Experimental results

Gd2Ti2O7 (Fd-3m, pyrochlore, upper of two zero-field magnetic transitions) | measured | Néel temperature 0.97 K
PrFeAsO (Pr sublattice ordering, Fe orders much higher) | measured | Néel temperature 11 K